{"formula": "WO3 (amorphous, film, CVD, annealed at 400 C, indirect allowed extrapolation, spectrophotometry)", "source": "measured", "optical gap [eV]": 3.1}
{"formula": "ZnSe (film, chemical bath deposited)", "source": "measured", "optical gap [eV]": 2.85}
{"formula": "Ga2O3 (β, light polarised E||a, quasi-direct, optical absorption edge, along a)", "source": "measured", "optical gap [eV]": 4.59}
{"formula": "Si0.7Ge0.3 (amorphous, film, hydrogenated (a-SiGe:H), Tauc plot)", "source": "measured", "optical gap [eV]": 1.5}